{"formula": "SiO2 (amorphous, at 589 nm, approximate value)", "source": "experimental", "refractive index": 1.45}
{"formula": "Na3AsO4(H2O)12 (at 589 nm, greatest principal value)", "source": "experimental", "refractive index": 1.4669}
{"formula": "Na4Fe2(OH)2(SO4)4(H2O)3 (at 589 nm, middle principal value)", "source": "experimental", "refractive index": 1.575}
{"formula": "Ba2NaNb5O15 (tungsten bronze type)", "source": "experimental", "refractive index": 2.37}
{"formula": "Ca4Al8Si16O48(H2O)16 (at 589 nm, laumontite, greatest principal value)", "source": "experimental", "refractive index": 1.519}
{"formula": "KCl (film, representative value for 1-8 um)", "source": "experimental", "refractive index": 1.48}
{"formula": "Al2O3 (amorphous, film, plasma-anodized)", "source": "experimental", "refractive index": 1.75}
{"formula": "SrNa2Al4Si4O16 (at 589 nm, stronalsite, least principal value)", "source": "experimental", "refractive index": 1.563}
{"formula": "Te (at 10600 nm, trigonal, in the basal plane)", "source": "experimental", "refractive index": 4.792}
{"formula": "CdTe (at 3000 nm)", "source": "experimental", "refractive index": 2.7}
{"formula": "KTaO3 (long-wavelength electronic limit n_inf, extrapolated)", "source": "experimental", "refractive index": 2.14}
{"formula": "MgSiO3 (at 589 nm, clinoenstatite, single value for birefringent crystal)", "source": "experimental", "refractive index": 1.65}
{"formula": "Li2Si2O5 (at 589 nm, low-temperature form, least principal value)", "source": "experimental", "refractive index": 1.547}
{"formula": "Au (film, at 632.8 nm)", "source": "experimental", "refractive index": 0.122}
{"formula": "HgS (at 620 nm, along c, 298 K)", "source": "experimental", "refractive index": 3.256}
{"formula": "CdS (P63mc, at 589 nm, greenockite, greatest principal value)", "source": "experimental", "refractive index": 2.529}
{"formula": "ZnO (P63mc, at 589 nm, zincite, single value)", "source": "experimental", "refractive index": 2.004}
{"formula": "NaAlSi2O6 (C2/c, at 589 nm, jadeite, greatest principal value)", "source": "experimental", "refractive index": 1.652}
{"formula": "GaAs (F-43m, at 900 nm, zincblende)", "source": "experimental", "refractive index": 3.5}
{"formula": "PbCrO4 (crocoite, red light, greatest principal value)", "source": "experimental", "refractive index": 2.667}
{"formula": "SiO2 (at 396 nm, quartz, left-handed circular component, light along optic axis, right-handed quartz, in the basal plane)", "source": "experimental", "refractive index": 1.5582}
{"formula": "As4S4 (at 671 nm, realgar, middle principal value)", "source": "experimental", "refractive index": 2.59}
{"formula": "CdS (P63mc, at 589 nm, greenockite, natural mineral, in the basal plane)", "source": "experimental", "refractive index": 2.505}
{"formula": "HgS (at 3390 nm, trigonal (32), in the basal plane)", "source": "experimental", "refractive index": 2.637}